According to lab measurements, Pb (99.9% pure, 553 K) has a linear thermal expansion coefficient of 34 10⁻⁶/K.
In the laboratory, SiC (P63mc, 6H, along a, 300 to 350 K) shows a linear thermal expansion coefficient of 3.2 10⁻⁶/K.